compound	band gap (measured) [eV]
Sb2Se3 (lightly doped, 300 K)	1.2
GaAs (F-43m, zincblende, approximate value)	1.4
CdGeP2 (0 K)	1.8
VO2 (insulating phase)	0.6
ZnS (direct, 298 K)	3.5
In2Se3 (atomically thin layer, not bulk)	1.4
CuAlGaO4	1.9
CsYSiS4 (orthorhombic)	3.8
Se (hexagonal, approximate value, optical)	1.8
Sb2Se3 (orthorhombic)	1.2
Cu2O	2.0
Pb5Bi18Se32 (monoclinic, indirect)	0.3
CdSnP2 (chalcopyrite)	1.2
BaSnO3 (Pm-3m, cubic perovskite, indirect, optical transmission, 297 K)	3.0
BaTiO3 (electrospun nanofibres)	3.2
CuInSe2 (direct, 100 K)	1.0
AlSb (0 K)	1.6
AlP (F-43m, zincblende, indirect)	2.5
C (Fd-3m, diamond, indirect, 300 K)	5.5
CsCl (approximate, exciton absorption not clearly separated, optical absorption)	8.4
SnS2 (photoconductivity spectral response, 300 K)	2.3
SnSe2	1.0
AlSb (zincblende, indirect, 300 K)	1.6
CdS (cubic)	2.4
Sr2ZnGe2OS6 (tetragonal)	3.3
LaTa3O9 (perovskite)	3.9
Ag6Ge10P12 (p-type)	0.8
Ga2S3 (α, transmission and reflectivity, 77 K)	3.4
AlN	6.0
CuGaS2 (chalcopyrite, direct)	2.4
SiC (P63mc, 6H, 300 K)	3.1
InPO4 (orthorhombic)	4.5